composition & method & unit cell \\
\hline
Ca3Co3.9Ru0.1O9 (ceramic, misfit-layered, b1 of two misfit sublattices, nominal composition) & experiment & b = 4.569 Å \\
In11Sn5.5S22 (monoclinic, a = 1563.6 pm cell) & experiment & a = 15.636 Å, b = 14.627 Å, c = 3.847 Å \\
Se (γ, hexagonal, 293 K) & experiment & a = 4.364 Å, c = 4.959 Å \\
Na2Tl (oC48) & experiment & a = 13.94 Å, b = 8.88 Å, c = 11.69 Å \\
Co0.3Ni0.7 (Fm-3m, fcc) & experiment & a = 3.52 Å \\
Pr3Co11B4 (P6/mmm, Ce3Co11B4 type, 298 K) & experiment & c = 9.784 Å \\
GeSe (rhombic) & experiment & a = 4.383 Å, b = 3.832 Å, c = 10.821 Å \\
CeBr3 & experiment & a = 7.96 Å, c = 4.45 Å \\
Ag2S (acanthite) & experiment & a = 4.23 Å, b = 6.91 Å, c = 7.87 Å \\
InGaCoO4 (R-3m, (1,1)-type) & experiment & a = 3.312 Å \\
Li5La3Ta2O12 (I213, garnet) & experiment & a = 12.804 Å \\
LaNi5H6 & experiment & a = 5.388 Å, c = 4.25 Å \\
La1.9Sr0.1CuO4 (tetragonal) & experiment & a = 3.784 Å, c = 13.211 Å \\
Cu4FePbBiS6 (miharaite) & experiment & a = 10.88 Å, b = 12.003 Å, c = 3.874 Å \\
(NH4)3AlF6 (J2_1 or related type, cubic) & experiment & a = 8.92 Å \\
Cu2Pb2(SeO3)(SeO4)(OH)4 (schmiederite) & experiment & a = 9.922 Å, b = 5.712 Å, c = 9.396 Å \\
Au0.932Sn0.068 (Fm-3m, fcc (A1), solid solution limit) & experiment & a = 4.105 Å \\
Pt0.58Re0.42 ((Pt) solid solution, saturation limit, composition approximate) & experiment & a = 3.897 Å \\
Sr(Co0.5W0.5)O3 (tetragonal) & experiment & a = 7.89 Å, c = 7.98 Å \\
Cr2ZnS4 (Fd-3m, spinel) & experiment & a = 9.9 Å \\
ZrB12 (Fm-3m, D2f) & experiment & a = 7.42 Å \\
NaCaCo2F7 (Fd-3m, pyrochlore) & experiment & a = 10.37 Å \\
Ba2TbBiO6 (monoclinic double perovskite, B-site ordering about 70%) & experiment & a = 6.11 Å, b = 6.082 Å, c = 8.594 Å \\
UO3 (Pm-3m, ReO3 type, unstable phase) & experiment & a = 4.156 Å \\
Ca2SiO4 (α (hexagonal), stabilised with 2.5% Al2O3, 2.5% Fe2O3, 6.0% Na2O) & experiment & a = 5.419 Å, c = 7.022 Å \\
(NH4)MgPO4(H2O)6 (struvite) & experiment & a = 6.09 Å, b = 6.97 Å, c = 11.18 Å \\
EuSO4 (BaSO4 type) & experiment & b = 5.37 Å, c = 6.9 Å \\
Ti5Si3 (hexagonal) & experiment & a = 7.465 Å \\
Cs4Zn3F10 & experiment & a = 6.23 Å, b = 14.65 Å, c = 13.9 Å \\
B3Si (R-3m, hexagonal axes, R-3m) & experiment & a = 6.319 Å, c = 12.713 Å \\
V3S (β (low temperature), tP32) & experiment & a = 9.381 Å, c = 4.663 Å \\
Sm (R-3m, Sm type, ABABCBCAC stacking) & experiment & a = 3.62 Å, c = 26.25 Å \\